Experimental results

## Sb2S3 (film, at 5000 nm, evaporated film)
Experimental results
refractive index: 2.57

## HfO2 (film, at 300 nm)
Experimental results
refractive index: 2.13

## SiO2 (amorphous, fused quartz, visible)
Experimental results
refractive index: 1.448

## PbTe (film, transparent from 3.8 um)
Experimental results
refractive index: 5.5

## SnO2 (P42/mnm, film, at 470 nm, rutile, as-deposited sputtered film, packing density 100%)
Experimental results
refractive index: 1.97

## CdSe (at 10600 nm, hexagonal (6mm), along c, 293 K)
Experimental results
refractive index: 2.44

## Ca3Fe2Si3O12 (at 589 nm, andradite, synthetic end member)
Experimental results
refractive index: 1.887

## H5CoF7(H2O)6 (at 589 nm, middle principal value)
Experimental results
refractive index: 1.384

## Al6Si2O13 (at 589 nm, mullite, middle principal value)
Experimental results
refractive index: 1.642

## Pt (at 589 nm)
Experimental results
refractive index: 1.82

## SiO2 (at 589 nm, coesite (monoclinic), greatest principal value)
Experimental results
refractive index: 1.599

## NH4HF2 (at 589 nm, solid, anisotropic crystal, single value)
Experimental results
refractive index: 1.39

## ZrO2 (film, within transparency range)
Experimental results
refractive index: 2.1

## Ca3Fe2(SiO4)3 (Ia-3d, at 589 nm, garnet (demantoid))
Experimental results
refractive index: 1.875

## Se (at 589 nm, in the basal plane, 298 K)
Experimental results
refractive index: 3

## Fe2SiO4 (Pnma, at 589 nm, fayalite, middle principal value)
Experimental results
refractive index: 1.864

## C (Fd-3m, film, diamond, polycrystalline film by chemical transport reaction)
Experimental results
refractive index: 2.38

## BaTiO3 (at 589 nm, biaxial crystal, greatest principal value, 388 K)
Experimental results
refractive index: 2.466

## KMgCl3(H2O)6 (at 589 nm, middle principal value)
Experimental results
refractive index: 1.4753

## Cu (film, at 800 nm)
Experimental results
refractive index: 0.25

## ZnTe (zincblende, 300 K)
Experimental results
refractive index: 2.7

## AlN (at 500 nm, in the basal plane, 298 K)
Experimental results
refractive index: 2.168

## InP (at 1300 nm)
Experimental results
refractive index: 3.21

## Al2(SO4)3(H2O)15 (at 589 nm, least principal value)
Experimental results
refractive index: 1.46

## Al6Si2O13 (at 589 nm, mullite, artificial, free of Fe2O3 and TiO2, least principal value)
Experimental results
refractive index: 1.642

## Mg0.13Fe0.87SiO3 (at 589 nm, clinopyroxene (clinoenstatite-clinoferrosilite series), least principal value)
Experimental results
refractive index: 1.743

## Ca3Cr2(SiO4)3 (Ia-3d, at 589 nm, uvarovite garnet, end-member value)
Experimental results
refractive index: 1.863

## NaBF4 (at 589 nm, ferruccite, middle principal value)
Experimental results
refractive index: 1.3012

## Al2(SO4)(OH)4(H2O)7 (at 589 nm, aluminite, greatest principal value, 298 K)
Experimental results
refractive index: 1.47

## Pb(UO2)2(PO4)2(H2O)2 (at 589 nm, przhevalskite)
Experimental results
refractive index: 1.749

## GaAs (at 1020 nm, Cr-doped)
Experimental results
refractive index: 3.5

## MnWO4 (P2/c, at 589 nm, hübnerite, least principal value)
Experimental results
refractive index: 2.17